{"formula": "(Ca0.98Na0.03)(Mg0.68Al0.16Fe0.10Ti0.04)(Si1.77Al0.23)O6 (C2/c, powder, diopside, Fe2+, against alpha-Fe, for Fe, 295 K)", "source": "measured", "isomer shift [mm/s]": 1.16}
{"formula": "FeB (beta, relative to Fe metal, for Fe, 4.2 K)", "source": "measured", "isomer shift [mm/s]": 0.39}
{"formula": "Fe2O3 (R-3c, hematite, relative to alpha-Fe, natural iron ore, for Fe, 298 K)", "source": "measured", "isomer shift [mm/s]": 0.37}
{"formula": "La0.38Eu0.29Ca0.33MnO3 (Pnma, polycrystal, orthorhombic Pbnm, relative to Eu2O3, for Eu)", "source": "measured", "isomer shift [mm/s]": 0.5}
{"formula": "FeCO3 (powder, siderite, relative to α-Fe; in mixture with green rust, for Fe, 77 K)", "source": "measured", "isomer shift [mm/s]": 1.29}
{"formula": "FeSn1.95Sb0.05 (relative to alpha-Fe, for Fe, 300 K)", "source": "measured", "isomer shift [mm/s]": 0.5}
{"formula": "NpOs2 (237Np, against NpAl2, for Np, 4.2 K)", "source": "measured", "isomer shift [mm/s]": -15}
{"formula": "FeTe1.50 (powder, doublet II, relative to Co57 in Pd source, for Fe, 298 K)", "source": "measured", "isomer shift [mm/s]": 0.33}
{"formula": "Fe3O4 (magnetite, relative to alpha-iron; lower-field sextet; mineral in coal sample, for Fe, 298 K)", "source": "measured", "isomer shift [mm/s]": 0.74}
{"formula": "Te(OH)6 (against 125I/Cu, at liquid nitrogen temperature, for Te)", "source": "measured", "isomer shift [mm/s]": -1.19}
{"formula": "EuBa2Fe0.03Cu2.97O7 (powder, against natural iron; doublet C, gamma ray perpendicular to c, for Fe, 77 K)", "source": "measured", "isomer shift [mm/s]": -0.08}
{"formula": "FeO (relative to metallic iron, for Fe)", "source": "measured", "isomer shift [mm/s]": 1.08}
{"formula": "K2OsF6 (189Os 36.2 keV transition, relative to 189Ir metal source, for Os)", "source": "measured", "isomer shift [mm/s]": 1.64}
{"formula": "SbF5 (powder, relative to SnO2 source; frozen liquid, for Sb, 78 K)", "source": "measured", "isomer shift [mm/s]": 2.23}
{"formula": "Fe9O3(Si6O17)(OH)5 (P21/c, deerite, vs alpha-Fe; Fe2+ doublet with splitting 2.47; natural sample, minor Mg, Al, for Fe, 335 K)", "source": "measured", "isomer shift [mm/s]": 1.09}
{"formula": "CuFe2S3 (orthorhombic (cubanite), centre shift vs Fe, tetrahedral Fe2.5+, for Fe, 298 K)", "source": "measured", "isomer shift [mm/s]": 0.43}
{"formula": "FeOOH (akaganeite (β), relative to alpha-Fe, for Fe, 298 K)", "source": "measured", "isomer shift [mm/s]": 0.35}
{"formula": "SbCl3 (relative to InSb, for Sb, 4.2 K)", "source": "measured", "isomer shift [mm/s]": -5.9}
{"formula": "FeSi2 (α (tetragonal), relative to α-Fe; average of fitted distribution, Fe-deficient phase, for Fe, 298 K)", "source": "measured", "isomer shift [mm/s]": 0.23}
{"formula": "Be3Al2Si6O18 (P6/mcc, powder, beryl (emerald), against alpha-Fe; dilute Fe3+ impurity at Al site, natural Bahia emerald, for Fe, 77 K)", "source": "measured", "isomer shift [mm/s]": 0.65}
{"formula": "Y3Fe5O12 (Ia-3d, powder, garnet, 24(d) site, relative to alpha-Fe at room temperature, for Fe, 298 K)", "source": "measured", "isomer shift [mm/s]": 0.14}
{"formula": "Si (vs alpha-Fe; dilute Fe impurity, interstitial, neutral, for Fe, 298 K)", "source": "measured", "isomer shift [mm/s]": 0.4}
{"formula": "SnTaS2 (relative to BaSnO3, for Sn, 295 K)", "source": "measured", "isomer shift [mm/s]": 3.06}
{"formula": "CuFe2S3 (cubanite, relative to metallic iron, for Fe, 300 K)", "source": "measured", "isomer shift [mm/s]": 0.4}
{"formula": "TeI4 (against 125I/Cu, for Te, 82 K)", "source": "measured", "isomer shift [mm/s]": 1}
{"formula": "SnBr2 (relative to SnO2, for Sn)", "source": "measured", "isomer shift [mm/s]": 4.2}
{"formula": "CoFe2O4 (powder, relative to metallic iron, B (octahedral) site, 200-500 nm particles, for Fe, 298 K)", "source": "measured", "isomer shift [mm/s]": 0.37}
{"formula": "NaFe9Mn3Si12O31(OH)13 (howieite, relative to Fe metal; site A, octahedral Fe2+, for Fe, 298 K)", "source": "measured", "isomer shift [mm/s]": 1.18}
{"formula": "CrTe (against Cu-matrix source, for Te, 85 K)", "source": "measured", "isomer shift [mm/s]": -0.59}
{"formula": "RbFeBr3 (relative to iron foil at 296 K, for Fe, 70 K)", "source": "measured", "isomer shift [mm/s]": 1.19}
{"formula": "YbB6 (170Yb, against YbAl2, for Yb)", "source": "measured", "isomer shift [mm/s]": -0.202}
{"formula": "Fe7Si8O22(OH)2 (grunerite, relative to Fe foil, Fe2+ at M(1),M(2),M(3), for Fe, 77 K)", "source": "measured", "isomer shift [mm/s]": 1.28}